{"formula": "GaAs (direct, at low temperature)", "source": "measured", "band gap [eV]": 1.52}
{"formula": "GaP (extrapolated to 0 K, Varshni fit, 0 K)", "source": "measured", "band gap [eV]": 2.34}
{"formula": "CuFeS2 (I-42d, chalcopyrite)", "source": "measured", "band gap [eV]": 0.65}
{"formula": "BN (c)", "source": "measured", "band gap [eV]": 6.1}